formula	electron mobility (measured) [cm²/(V s)]
Cd2SnO4 (Fd-3m, film, 4.2e+20 carriers per cm³, spinel, (400) textured, pulsed laser deposited at 500 C in O2, Hall, 298 K)	31
InAs (weak doping limit, 300 K)	22600
GaAs (typical value, 300 K)	8500
C (Fd-3m, film, (111) face, diamond, P-doped, n-type CVD film, Hall)	23
GaN (film, unintentionally doped n-type, MBE-grown with Bi surfactant, Bi source 450 C, Hall)	10
Si (film, 1.7 um thick epitaxial film, 300 K)	400
InP (film, 7.7e+16 carriers per cm³, n-type epilayer grown by CBE, Hall)	2450
SnO2 (film, 9.5e+19 carriers per cm³, undoped, spray pyrolysis, Ar annealed at 400 C)	13
CdTe (intrinsic, low impurity concentration, 400 K)	750
SiC	800
In2O3 (1.4e+21 carriers per cm³, n-type, 298 K)	103
SiC (P63mc, 4H, along a, 298 K)	900
ZnO (film, 6e+20 carriers per cm³, Ga-doped, dc magnetron sputtered, degenerate n-type, Hall)	40
SnO2 (film, 6e+20 carriers per cm³, nominally F-doped, spray pyrolysis above 400 C)	20
SiC (6H, n-type, maximum for carrier densities 2e17 to 2e18 cm-3, Hall)	100
Si (Fd-3m, diamond, approximate)	1400
ZnO (2e+18 carriers per cm³, n-type, gas-phase grown, Hall, 298 K)	183
CsBi4Te6 (1e+19 carriers per cm³, n-type, doped with 0.5% Sn, Hall, 127 K)	2200
As2Se23 (amorphous, trap-limited drift mobility, drift)	0.00013
Cd2SnO4 (film, 3.4e+20 carriers per cm³, reactive DC sputtered on PET)	30
Ga2Te3 (F-43m, sphalerite, 300 K)	50
In2O3 (film, 3.4e+19 carriers per cm³, doped with 0.3 at.% Eu, as deposited polycrystalline film, Hall, 298 K)	6.1
InSb (295 K)	60000
GdB6 (ceramic, hot-pressed, zero porosity, single-band model, Hall, 298 K)	9.8